KHgC8 (stage II graphite intercalation compound) by measurement -> superconducting temperature 1.9 K
Tl3Y by measurement -> superconducting temperature 1.52 K
LaRu4P12 (LaFe4P12 type) by measurement -> superconducting temperature 7.2 K
Tl2Ba2CaCu2O8 (film, zero resistance, c-axis oriented polycrystalline film on YSZ) by measurement -> superconducting temperature 97 K
Tl2Ba2CuO6 (Cmce, polycrystal, 2201, onset, oxygen-variable, furnace cooled in air from 860 C) by measurement -> superconducting temperature 20 K
C4KHg (stage 1 graphite intercalation compound) by measurement -> superconducting temperature 0.77 K
TaS2 (2H, thick-layer limit of exfoliated flakes) by measurement -> superconducting temperature 0.5 K
YBa1.5La0.5Cu3O7.19 (tetragonal 1-2-3, onset) by measurement -> superconducting temperature 43 K
Bi (amorphous, film, quench-condensed) by measurement -> superconducting temperature 6 K
SrAlSi by measurement -> superconducting temperature 5.1 K
Li0.8Ti2O4 by measurement -> superconducting temperature 12.2 K
Bi2Sr2Ca2Cu3O10 (film, high-Tc phase (2223), zero resistance, as-deposited film, estimated Bi content 2.01, oxygen content not determined) by measurement -> superconducting temperature 98.3 K
Bi1.6Pb0.4Sr1.8Ba0.2Ca2Cu2.2Ni0.8O10.246 (ceramic, pellet pressed at 0.5 GPa before sintering, measured at ambient pressure) by measurement -> superconducting temperature 113 K
Bi2Sr2CaCu2O8 (Bi-2212, onset, prepared in air, before heat cycle) by measurement -> superconducting temperature 68 K
Nb0.533Zr0.396Ta0.071 (bcc) by measurement -> superconducting temperature 10.3 K
Nb55Mo25Si20 (amorphous) by measurement -> superconducting temperature 5.3 K
Ni0.225V0.775 (Pm-3n, A15) by measurement -> superconducting temperature 0.3 K
Ti0.5Nb0.5 by measurement -> superconducting temperature 9.9 K
HgBa2CaCu2O7 by measurement -> superconducting temperature 128 K
Ti70Nb20Ta10 (polycrystal, cold drawn 99.93%, aged 1 h at 400 C) by measurement -> superconducting temperature 8.45 K
YBa2Cu3O7 (film, c-axis oriented laser-ablated film on sapphire, approximate) by measurement -> superconducting temperature 87 K
Ti40Nb40V20 (polycrystal, annealed 1000 C, cold rolled 15:1) by measurement -> superconducting temperature 7.6 K
Bi2Sr2CaCu2O8 (Bi-2212) by measurement -> superconducting temperature 94 K
YBa2Cu3O7 (Y-123, optimally p-doped) by measurement -> superconducting temperature 92 K